Laboratory data

Gd (along easy axis) by measurement -> saturation moment per atom 7.55 μB
Cu2MnGe (tetragonal, printed as average moment per Mn atom) by measurement -> saturation moment per atom 0.71 μB
HoN (0 K) by measurement -> saturation moment per atom 4.6 μB
Pt0.937Fe0.063 by measurement -> saturation moment per atom 0.329 μB